- Ge (maximum (retrograde), equilibrium, for Pb): solid solubility (measured) 5.5e+17 per cm³
- Si (for Cu): solid solubility (measured) 1.5e+18 per cm³
- Si (for C, 1673 K): solid solubility (measured) 4e+17 per cm³
- Si (maximum equilibrium (retrograde) solubility, for In): solid solubility (measured) 8e+17 per cm³
- Si (Si doped with 9e19 B per cm3, equilibrium with liquid phase, for Au, 1573 K): solid solubility (measured) 1.7e+17 per cm³
- InAs (co-doping, Zn/Se = 1:3, for Zn + Se, 1073 K): solid solubility (measured) 3.7e+20 per cm³
- Si (maximum, for N, 1683 K): solid solubility (measured) 5e+15 per cm³
- Ge (for Cu, 1073 K): solid solubility (measured) 1e+16 per cm³